Experimental results

formula	heat of adsorption (measured) [kcal/mol]
Ni ((111) face, fcc, for N)	135
Mo ((100) face, most strongly bound state, for CO, 298 K)	81.6
Pt ((100) face, M-H bond energy, relative to free H atoms, derived from H2 desorption energy, for H)	59
Fe (film, for H2, 90 K)	32
W ((111) face, desorption energy, alpha state, molecular adsorption, for N2, 220 K)	16
Cr (film, initial heat, dissociative chemisorption, per mole H2, for H2)	45
Cr (initial differential heat, zero-coverage limit, for C2H4)	102
Pd (film, zero coverage, evaporated film, for H2)	27
W (chemisorption, for Cs)	64
W ((112) face, M-H bond energy, relative to free H atoms, derived from H2 desorption energy, for H)	69
Ni ((111) face, bond energy relative to gaseous O atom, for O)	112.1
C (powder, graphite, graphitized carbon black, isosteric heat, for cis-hex-2-ene)	8.9
C (powder, graphite, graphitized carbon black, isosteric heat, for trans-1,3-dimethylcyclohexane)	11
Fe (lowest coverage listed (2 ml adsorbed), falls with coverage, for NH3)	18
Cr (film, initial heat, for CO2, 298 K)	115
W (film, initial heat, evaporated film, for C2H4)	102
Ta (film, initial heat, for N2, 300 K)	140
W (initial heat, per mole H2, for H2)	45
C (powder, graphite, graphitized carbon black (Sterling MT), for n-C8H18)	13.4
W (film, isosteric, at zero coverage, for H2, 298 K)	45
W (desorption energy, dilute adlayer, for Xe)	9
C ((0001) face, graphite, for CH4)	3.4
Fe (film, for N2, 77 K)	10
Ir ((110) face, bond energy relative to gaseous O atom, for O)	91.5